When MgGa2 (oP24, Ga(1) pairs, shortest Ga-Ga distance, for Ga-Ga) is measured, the bond length is 2.56 Å.